{"formula": "Fe3(PO4)2(H2O)8 (vivianite, specific gravity)", "source": "measured", "density [g/cm³]": 2.7}
{"formula": "Ni0.459Co0.254Fe0.240Mo0.047 (composition taken as weight percent, balance Fe)", "source": "measured", "density [g/cm³]": 8.7}
{"formula": "Be (300 K)", "source": "measured", "density [g/cm³]": 1.9}
{"formula": "LiBO2(H2O)8 (288 K)", "source": "measured", "density [g/cm³]": 1.4}
{"formula": "Cu (initial density of shock sample)", "source": "measured", "density [g/cm³]": 8.9}
{"formula": "Sc (293 K)", "source": "measured", "density [g/cm³]": 3}
{"formula": "BaHPO4 (288 K)", "source": "measured", "density [g/cm³]": 4.2}
{"formula": "HgIn2Te4 (structure assignment uncertain)", "source": "measured", "density [g/cm³]": 6.3}
{"formula": "CoSO4(H2O)6 (monoclinic, 288 K)", "source": "measured", "density [g/cm³]": 2}
{"formula": "CoAs2 (Co-safflorite, monoclinic, 299 K)", "source": "measured", "density [g/cm³]": 7.5}
{"formula": "Al2O3 (R-3c, corundum, given as specific gravity)", "source": "measured", "density [g/cm³]": 4}
{"formula": "Fe5.5Si4O10(OH)8 (greenalite)", "source": "measured", "density [g/cm³]": 3.3}
{"formula": "PrBa2Cu3O7 (Pmmm)", "source": "measured", "density [g/cm³]": 6.7}
{"formula": "BaTiO3 (tetragonal perovskite)", "source": "measured", "density [g/cm³]": 6}
{"formula": "WB2 (hexagonal)", "source": "measured", "density [g/cm³]": 13}
{"formula": "Mo0.339Nb0.661 (298 K)", "source": "measured", "density [g/cm³]": 9.1}
{"formula": "Li2ZnGeS4 (α, orthorhombic, X-ray density)", "source": "measured", "density [g/cm³]": 2.9}
{"formula": "CaSO4(H2O)2 (288 to 298 K)", "source": "measured", "density [g/cm³]": 2.3}
{"formula": "Re2O7 (Pmma, orthorhombic)", "source": "measured", "density [g/cm³]": 6.1}
{"formula": "SrGeOS2 (orthorhombic, calculated from X-ray cell)", "source": "measured", "density [g/cm³]": 3.5}
{"formula": "TiO2 (tetragonal)", "source": "measured", "density [g/cm³]": 4.2}
{"formula": "Ag2CdGeS4 (Pna21, orthorhombic, Pna2_1, X-ray density)", "source": "measured", "density [g/cm³]": 4.8}
{"formula": "GaN (hexagonal)", "source": "measured", "density [g/cm³]": 6.1}
{"formula": "Eu2Ni17 (from lattice constants)", "source": "measured", "density [g/cm³]": 8.9}
{"formula": "Ni (film, electroplated bright nickel)", "source": "measured", "density [g/cm³]": 8.9}
{"formula": "MgO (cubic, theoretical density)", "source": "measured", "density [g/cm³]": 3.6}
{"formula": "Gd2SiO5 (Ce-doped scintillator)", "source": "measured", "density [g/cm³]": 6.7}
{"formula": "Mg3(PO4)2(H2O)8 (C2/c, bobierrite, measured specific gravity)", "source": "measured", "density [g/cm³]": 2.2}
{"formula": "Al2Si4O10(OH)2 (P-1, pyrophyllite)", "source": "measured", "density [g/cm³]": 2.8}
{"formula": "Mo2GaC (211 MAX phase, theoretical density from lattice parameters)", "source": "measured", "density [g/cm³]": 8.8}
{"formula": "Rb4Ge4S10 (monoclinic, calculated from lattice parameters)", "source": "measured", "density [g/cm³]": 3.1}
{"formula": "Mn2SiO4 (Pnma, tephroite)", "source": "measured", "density [g/cm³]": 4}